According to lab measurements, Cu (close packed cubic, 298 to 1356 K) has a linear thermal expansion coefficient of 22 10⁻⁶/K. In the laboratory, Pu (δ', average over axes, 723 to 752 K) shows a linear thermal expansion coefficient of -58 10⁻⁶/K. In the laboratory, Y2O3 (slope of smoothed expansion data, 1000 K) shows a linear thermal expansion coefficient of 8.5 10⁻⁶/K. According to lab measurements, Mg (along c, 323 to 523 K) has a linear thermal expansion coefficient of 29 10⁻⁶/K. According to lab measurements, GaAs (20 K) has a linear thermal expansion coefficient of -0.075 10⁻⁶/K. In the laboratory, Hf (P63/mmc, c.p.h., 600 K) shows a linear thermal expansion coefficient of 6.6 10⁻⁶/K. In the laboratory, Be (polycrystal, grade O-30H, contains minor BeO) shows a linear thermal expansion coefficient of 11 10⁻⁶/K. In the laboratory, Ti (polycrystal, 99.0% purity, 293 to 589 K) shows a linear thermal expansion coefficient of 9.4 10⁻⁶/K. According to lab measurements, Al6Si2O13 (mullite, 298 to 1673 K) has a linear thermal expansion coefficient of 5.4 10⁻⁶/K. In the laboratory, PbS (cubic) shows a linear thermal expansion coefficient of 20 10⁻⁶/K. In the laboratory, CeB6 (293 to 1073 K) shows a linear thermal expansion coefficient of 7.3 10⁻⁶/K. In the laboratory, AlNi3 (1300 K) shows a linear thermal expansion coefficient of 16 10⁻⁶/K.